Laboratory data

SnS (1e+18 carriers per cm³, p-type, 300 K) | experimental | hole mobility 90 cm²/(V s)
Sn (gray tin (α), 100 K) | experimental | hole mobility 10000 cm²/(V s)
InP (F-43m, 3e+16 carriers per cm³, zincblende, Cd-doped, 77 K) | experimental | hole mobility 1200 cm²/(V s)
SiO2 (amorphous, film, thermal oxide, approximate) | experimental | hole mobility 2e-05 cm²/(V s)